## MgO (film, near-infrared)
Lab-measured results
refractive index: 1.63